Reported measurements

compound & method & unit cell \\
\hline
MgFe2O4 (Fd-3m, polycrystal, spinel, slowly cooled from 1200 C) & experiment & a = 8.363 Å \\
Cd3As2 (tetragonal) & experiment & a = 8.963 Å, c = 12.676 Å \\
SnTe (Fm-3m, NaCl type, Sn-saturated, 300 K) & experiment & a = 6.327 Å \\
HoCrO3 (orthorhombic) & experiment & c = 7.538 Å \\
AuCl (I41/amd, tetragonal) & experiment & a = 6.743 Å, c = 8.694 Å \\
Cd2SnO4 (Fd-3m, cubic spinel) & experiment & a = 9.206 Å \\
La1.85Sr0.15Cu0.8Zn0.2O4 (powder, tetragonal) & experiment & a = 3.794 Å, c = 13.164 Å \\
Ag2Se (polycrystal, β, orthorhombic, nominal composition, after spark plasma sintering) & experiment & a = 4.337 Å, b = 7.069 Å, c = 7.774 Å \\
Nb0.8Co2.2 (P63/mmc, C36) & experiment & a = 4.73 Å \\
Na6Si3S8O (monoclinic) & experiment & a = 6.801 Å, b = 14.341 Å, c = 16.207 Å \\
Nd (P63/mmc, dhcp, 298 K) & experiment & a = 3.656 Å, c = 11.795 Å \\
Tc (P63/mmc, hcp, A3, 293 K) & experiment & a = 2.738 Å, c = 4.394 Å \\